## Bi0.5Na0.5TiO3 (rhombohedral perovskite)
Measured results
piezoelectric coefficient d33: 73 pC/N

## PbTiO3 (film, tetragonal perovskite, effective maximum under 45 kV/cm dc bias, 0.65 um film on LaNiO3/SiO2/Si)
Measured results
piezoelectric coefficient d33: 75 pC/N

## PbZr0.53Ti0.47O3 (polycrystal)
Measured results
piezoelectric coefficient d33: 220 pC/N

## CdSe (hexagonal)
Measured results
piezoelectric coefficient d33: 7.8 pC/N

## BaTiO3 (tetragonal, single-domain, 298 K)
Measured results
piezoelectric coefficient d33: 85.7 pC/N

## KNbO3 (ceramic, orthorhombic perovskite, poled, 97% dense, 298 K)
Measured results
piezoelectric coefficient d33: 105 pC/N

## PbZn0.3333Nb0.6667O3 (along [111], 298 K)
Measured results
piezoelectric coefficient d33: 83 pC/N

## PbZr0.57Ti0.43O3 (ceramic, sintered in air, poled at 4 MV/m)
Measured results
piezoelectric coefficient d33: 83 pC/N

## Hf0.96Si0.04O2 (film, effective, converse effect)
Measured results
piezoelectric coefficient d33: 20 pC/N

## K0.5Na0.5NbO3 (ceramic, hot pressed, 298 K)
Measured results
piezoelectric coefficient d33: 127 pC/N

## Pb0.80Ca0.20TiO3 (ceramic, poled, 298 K)
Measured results
piezoelectric coefficient d33: 24.6 pC/N

## BeO
Measured results
piezoelectric coefficient d33: 0.24 pC/N

## PbZr0.965Ti0.035O3 (ceramic, poled, doped with 1 mol% Nb2O5)
Measured results
piezoelectric coefficient d33: 65 pC/N

## SrBi4Ti4O15 (ceramic, Aurivillius, orthorhombic, 98% dense, 298 K)
Measured results
piezoelectric coefficient d33: 24 pC/N

## Pb0.93La0.07(Zr0.65Ti0.35)0.9825O3 (ceramic, dense reference sample)
Measured results
piezoelectric coefficient d33: 481 pC/N

## (K0.44Na0.52Li0.04)(Nb0.84Ta0.10Sb0.06)O3 (ceramic, perovskite)
Measured results
piezoelectric coefficient d33: 299 pC/N

## Pb(Mg0.2333Nb0.4667Ti0.3)O3
Measured results
piezoelectric coefficient d33: 2000 pC/N

## BaTiO3 (ceramic, grain-oriented (textured) ceramic)
Measured results
piezoelectric coefficient d33: 788 pC/N

## PbMg0.2367Nb0.4733Ti0.29O3 (ceramic, undoped)
Measured results
piezoelectric coefficient d33: 127 pC/N

## Pb(Zn0.307Nb0.613Ti0.08)O3 (along [001])
Measured results
piezoelectric coefficient d33: 2500 pC/N

## (K0.48Na0.52Nb0.95Sb0.05O3)0.96(Bi0.5(Na0.82K0.18)0.5ZrO3)0.04 (ceramic, R-T phase coexistence, 298 K)
Measured results
piezoelectric coefficient d33: 490 pC/N

## Bi0.3Pb0.7Sc0.3Ti0.6Mn0.0333Nb0.0667O3 (ceramic, poled ceramic, near morphotropic phase boundary)
Measured results
piezoelectric coefficient d33: 210 pC/N

## PbZr0.4Ti0.6O3 (film, epitaxial film on Nb-doped SrTiO3 (100), mostly c-axis oriented, along c)
Measured results
piezoelectric coefficient d33: 45 pC/N

## Bi4Ti2.86Nb0.14O12 (ceramic, 298 K)
Measured results
piezoelectric coefficient d33: 20 pC/N

## BaTiO3 (ceramic, tetragonal, 298 K)
Measured results
piezoelectric coefficient d33: 191 pC/N

## (Na0.5Bi0.5)0.95Ba0.05TiO3 (R3m, rhombohedral perovskite, along [001])
Measured results
piezoelectric coefficient d33: 280 pC/N

## PbZn0.31Nb0.62Ti0.07O3 (rhombohedral perovskite, poled along [011], along [011])
Measured results
piezoelectric coefficient d33: 1150 pC/N

## Na0.5K0.5NbO3 (ceramic, air sintered)
Measured results
piezoelectric coefficient d33: 80 pC/N

## NH4B5O8(H2O)4
Measured results
piezoelectric coefficient d33: 6.9 pC/N

## K0.5Na0.5NbO3 (ceramic, orthorhombic perovskite, poled, 92% dense, 298 K)
Measured results
piezoelectric coefficient d33: 110 pC/N

## Pb0.99Mo0.01Zr0.62Ti0.37O3 (ceramic, sintered in air, poled at 4 MV/m)
Measured results
piezoelectric coefficient d33: 108 pC/N

## Pb(Zn0.3067Nb0.6133Ti0.08)O3 (rhombohedral perovskite, poled along measurement direction, along [111])
Measured results
piezoelectric coefficient d33: 82 pC/N